Reported measurements

composition	reflectance (measured) [%]
PdSbSe (P213, at 546 nm, milotaite, natural)	47.5
Cd (P63/mmc, at 554 nm, close-packed hexagonal)	73
V7S8 (P3221, at 589 nm, eliopoulosite, natural mineral, e' ray (partial extraordinary, not exactly along c))	41.3
Ge (at 10600 nm, typical value, 298 K)	36
Co (at 2000 nm, smooth surface, 298 K)	72
AgSbS2 (at 600 nm, miargyrite, unpolarised, mean of measurements)	31.3
K3Fe10S14 (I4/mmm, at 580 nm, bartonite, R2 polarisation, natural mineral)	23.2
Bi2Te3 (at 594 nm, tellurobismuthite)	64.5
As2S3 (amorphous, at 32500 nm)	38
PbCu4FeBiS6 (at 589 nm, miharaite, R1 of anisotropic section)	31.7
Pb9Sb8S21 (C2/c, at 580 nm, R2 polarisation)	42.3
InSb (at 413.3 nm)	41.6